Task: give the experimental result for Ce0.8Sm0.2O1.9 (activation energy of oxygen vacancy diffusion within single grains, for O, 253 to 433 K).
Answer: vacancy migration energy 1.27 eV

Task: give the experimental result for Si (vacancy charge state 2-, for Si).
Answer: vacancy migration energy 0.18 eV

Q: What vacancy migration energy has been measured for Si (high temperature, highly As- and P-doped)?
A: 1.3 eV.

Task: give the experimental result for NaCl (anion vacancy, for Cl).
Answer: vacancy migration energy 1.12 eV

Q: What vacancy migration energy has been measured for Si (diamond, doubly negative vacancy, n-type, 70.5 to 87.2 K)?
A: 0.18 eV.

Task: give the experimental result for AgCl (Fm-3m, rocksalt, Debye-Hückel corrected, for Ag).
Answer: vacancy migration energy 0.26 eV

Task: give the experimental result for Cu (stage III recovery, electron irradiated).
Answer: vacancy migration energy 0.7 eV

Q: What vacancy migration energy has been measured for KI (doped material, for I)?
A: 1.29 eV.

Task: give the experimental result for Pt (Fm-3m, fcc).
Answer: vacancy migration energy 1.4 eV

Task: give the experimental result for Si (V-- charge state, n-type).
Answer: vacancy migration energy 0.18 eV

Task: give the experimental result for Si (low-temperature form, from irradiation experiments).
Answer: vacancy migration energy 0.33 eV

Task: give the experimental result for Cr (Im-3m, bcc).
Answer: vacancy migration energy 0.95 eV

Task: give the experimental result for Nb (Im-3m, bcc, diffusion activation energy minus positron vacancy formation energy).
Answer: vacancy migration energy 1 eV

Q: What vacancy migration energy has been measured for PbBr2 (for Br, 333 to 603 K)?
A: 0.29 eV.

Task: give the experimental result for Al (effective migration energy, zone-refined).
Answer: vacancy migration energy 0.55 eV

Task: give the experimental result for NaCl (for Na).
Answer: vacancy migration energy 0.6 eV